- Pd0.9571Ni0.0429: Curie temperature (measured) 59 K
- PrCo4B (P6/mmm, CeCo4B type): Curie temperature (measured) 455 K
- Cr2Se3 (monolayer, MBE-grown, weak ferromagnetism, approximate): Curie temperature (measured) 200 K
- Y3Fe4.5Sc0.5O12 (garnet): Curie temperature (measured) 450 K
- FeCo: Curie temperature (measured) 1243 K
- TiBe1.8Cu0.2: Curie temperature (measured) 7.8 K
- BaFe12O19 (P63/mmc, film, M-type hexaferrite, epitaxial film by alternating-target laser ablation, annealed at 1050 C): Curie temperature (measured) 738 K
- Ni(IO3)2(H2O)2 (approximate): Curie temperature (measured) 3.2 K
- DyRh4B4 (magnetic ordering temperature from susceptibility cusp, zero pressure): Curie temperature (measured) 11.78 K
- Ni: Curie temperature (measured) 628 K
- PrNi: Curie temperature (measured) 20 K
- NiCrFeO4 (ceramic, nanocrystalline): Curie temperature (measured) 635.34 K